PbCO3 (cerussite) by measurement -> heat capacity 89.5 J/(mol K)
V2C (300 K) by measurement -> heat capacity 58.68 J/(mol K)